FeB (oP8) was studied experimentally, and its unit cell equals a = 5.51 Å.
As measured, Na2(NH4)2P4O12(H2O)2 (triclinic) is found to have a unit cell of a = 11.547 Å, b = 8.012 Å, c = 8.044 Å.
As measured, CuCr2O4 (tetragonal distorted spinel) is found to have a unit cell of a = 8.532 Å, c = 7.788 Å.
As measured, BeMn(PO4)(OH) (väyrynenite) is found to have a unit cell of a = 5.411 Å, b = 14.49 Å, c = 4.73 Å.
As measured, BN (P63mc, wurtzite, after annealing) is found to have a unit cell of a = 2.55 Å, c = 4.213 Å.
As measured, Cu4PbBiFeS6 (miharaite) is found to have a unit cell of b = 11.967 Å.
Al(NO3)3(H2O)9 (monoclinic) was studied experimentally, and its unit cell equals a = 13.892 Å.
PrAu1.25Ga2.75 (I4/mmm, BaAl4 type) was studied experimentally, and its unit cell equals a = 4.309 Å, c = 10.739 Å.
AlCo (Pm-3m, CsCl type) was studied experimentally, and its unit cell equals a = 2.86 Å.
SiO2 (β-cristobalite, cubic high-temperature phase, listed with 200-275 C) was studied experimentally, and its unit cell equals a = 7.13 Å.
Ni53Mn23.5Ga23.5 (Fm-3m, polycrystal, L21 austenite) was studied experimentally, and its unit cell equals a = 5.83 Å.
Ba3ZnTa2O9 (ceramic, perovskite, sintered 1550 C, 2 h) was studied experimentally, and its unit cell equals a = 5.787 Å, c = 7.088 Å.